KBr (473 K) was studied experimentally, and its elastic constant C11 equals 31.1 GPa. CsBr (298 K) was studied experimentally, and its elastic constant C11 equals 30.63 GPa. As measured, Co79Al10W11 (Co3(Al,W), γ', at liquid helium temperature) is found to have an elastic constant C11 of 271 GPa. KBr (473 K) was studied experimentally, and its elastic constant C11 equals 31.09 GPa. As measured, Ba2NaNb5O15 (orthorhombic) is found to have an elastic constant C11 of 239 GPa. InAs (293 K) was studied experimentally, and its elastic constant C11 equals 83.4 GPa. GaAs (293 K) was studied experimentally, and its elastic constant C11 equals 118 GPa. Na was studied experimentally, and its elastic constant C11 equals 7.6 GPa. As measured, BaTiO3 (tetragonal, 298 K) is found to have an elastic constant C11 of 243 GPa. KF (Fm-3m, NaCl type, 300 K) was studied experimentally, and its elastic constant C11 equals 64.8 GPa. As measured, PbS (cubic, 300 K) is found to have an elastic constant C11 of 126.1 GPa. As measured, Re (298 K) is found to have an elastic constant C11 of 612.6 GPa.